Values from experiment

Q: What thermal conductivity has been measured for Cu0.706Zn0.294 (polycrystal, 293 K)?
A: 121 W/(m K).

Q: What thermal conductivity has been measured for Al (144 K)?
A: 249 W/(m K).

Task: give the experimental result for ZrSiO4 (I41/amd, ceramic, zircon, 0% porosity, 373 K).
Answer: thermal conductivity 6.07 W/(m K)

Task: give the experimental result for Y3Al5O12 (Ia-3d, garnet, 200 K).
Answer: thermal conductivity 23 W/(m K)